Measured properties

[experimental] Cr (modulated, with satellite reflections): magnetic order = antiferromagnetic
[experimental] Co2MnGa: magnetic order = ferromagnetic
[experimental] FeF3 (Fd-3m, pyrochlore): magnetic order = antiferromagnetic
[experimental] K2MnF4: magnetic order = antiferromagnetic